Laboratory data

When Fe (Fm-3m, polycrystal, γ, for Co, 1233 to 1493 K) is measured, the diffusion prefactor D0 is 0.029 cm²/s.
Researchers measured TiC0.970 (for C, 2273 to 2373 K) and found that its diffusion prefactor D0 is 220 cm²/s.